Experimental results

ZnS (sphalerite, white-light average, not a single wavelength) by measurement -> reflectance 19 %
Ag (at 1060 nm) by measurement -> reflectance 99 %
TlCl (at 23000 nm, residual-ray band) by measurement -> reflectance 13.9 %
W (at 600 nm) by measurement -> reflectance 51 %
Al (film, at 400 nm, freshly evaporated mirror coating) by measurement -> reflectance 92.4 %
NiTeSe (P-3m1, at 580 nm, kitkaite, R2, higher of the anisotropic pair) by measurement -> reflectance 60.3 %
Co (at 200 nm) by measurement -> reflectance 37 %
Cu3SnS4 (I-42m, at 640 nm, kuramite, polished section, natural mineral with minor Fe and Zn) by measurement -> reflectance 26.5 %
Fe (at 619.9 nm) by measurement -> reflectance 56.3 %
Ir (at 1000 nm, polished, near-normal incidence) by measurement -> reflectance 79.4 %
Fe (at 1000 nm, mean of natural iron samples, polished section) by measurement -> reflectance 56.8 %
MgAl2O4 (at 370 nm, spinel, natural mineral, mean of measurements) by measurement -> reflectance 7.3 %